Experimental results

compound, source, activation energy of diffusion [eV]
"Si (intrinsic diffusion, for Si)", measured, 4.76
"Ti (α, for N, 1173 to 1843 K)", measured, 1.9622
"SiO2 (amorphous, film, P2O5 vapor source, N2 ambient, for P)", measured, 2.3
"Ni53Sb47 (P63/mmc, B8_2, for Sb, along c)", measured, 2.94
"SiO2 (amorphous, silica glass, for H2, 473 to 1073 K)", measured, 0.49435
"Si (amorphous, film, B-implanted, 1.5e20 B/cm3, for H, 653 to 913 K)", measured, 1.58
"Si (for As, 1323 to 1623 K)", measured, 3.6
"InSb (for Zn, 673 to 773 K)", measured, 2.6
"Nb (1H isotope, below 230 K, for H)", measured, 0.065
"Si (interstitial solute, for H)", measured, 0.56
"SiO2 (amorphous, film, B2O3 vapour source, Ar, surface concentration 1.5E19-3E20 cm-3, for B, 1323 to 1523 K)", measured, 4.06
Si (for P), measured, 3.5
"Mo (bcc, for Mo)", measured, 4.7
Ni (for Cr), measured, 2.8191
"Tl (Im-3m, bcc, for Au)", measured, 0.261
"ZnO (more recent measurements, for H)", measured, 0.17
Ge (for In), measured, 3.67
"Si (amorphous, for B)", measured, 2.8
"Al (lattice diffusion, for Fe)", measured, 2.7
"Si (transient-enhanced diffusion after ion implantation, for As)", measured, 1.8
"Si (interstitial component, for Pd, 975 to 1593 K)", measured, 0.22
"Si0.2Ge0.8 (film, relaxed, for As, 969 to 1198 K)", measured, 2.97
"Si (negatively charged hydrogen (H-), for H, 300 to 320 K)", measured, 0.7
"CdTe (film, bulk diffusion of CdS into CdTe, in CdCl2 and O2 vapour, for S)", measured, 2.8
"GaAs (anomalous diffusion, for Se, 1273 to 1473 K)", measured, 4.16
"Ti (Im-3m, β, above about 1200 C, for V)", measured, 2.6669
"Fe (α, for H)", measured, 0.0684
"Fe (α, dilute solution, for C)", measured, 0.87162
"FeO (polycrystal, for Fe, 970 to 1270 K)", measured, 1.29
"Si (amorphous, film, hydrogenated amorphous silicon (a-Si:H), undoped, for H, 573 to 723 K)", measured, 1.53
"Si (interstitial Au, from model analysis of profiles, for Au, 973 to 1573 K)", measured, 0.39
"Zr (α, for H, 723 to 973 K)", measured, 0.41